Experiments find that CeO2 (F1u mode) has a zone-centre TO phonon of 274 cm⁻¹. Experiment gives In0.2Ga0.8As (F-43m, zincblende, GaAs-type mode, 298 K) a zone-centre TO phonon of 263 cm⁻¹. Experiments find that UO2 (Fm-3m, fluorite, infrared-active F1u mode) has a zone-centre TO phonon of 283 cm⁻¹. Experiment gives Si (crystalline) a zone-centre TO phonon of 520 cm⁻¹. Experiments find that SrCl2 (Fm-3m, fluorite, 80 K) has a zone-centre TO phonon of 155 cm⁻¹. Experiments find that InAs (ZnS structure, 4 K) has a zone-centre TO phonon of 218 cm⁻¹. Experiment gives Ge (Fd-3m, diamond) a zone-centre TO phonon of 300 cm⁻¹. Experiments find that Si (substrate under GeOx film) has a zone-centre TO phonon of 521 cm⁻¹. Experiments find that CdTe (chemically polished, 293 K) has a zone-centre TO phonon of 140.5 cm⁻¹. Experiments find that AlSb (300 K) has a zone-centre TO phonon of 317 cm⁻¹. Experiment gives EuSe (face centered cubic) a zone-centre TO phonon of 127 cm⁻¹. Experiments find that ZnS has a zone-centre TO phonon of 271 cm⁻¹. Experiment gives CuBr (F-43m, zincblende) a zone-centre TO phonon of 133 cm⁻¹. Experiments find that KBr has a zone-centre TO phonon of 115 cm⁻¹. Experiment gives PbTe (bulk sample) a zone-centre TO phonon of 18 cm⁻¹. Experiment gives InAs a zone-centre TO phonon of 218.9 cm⁻¹.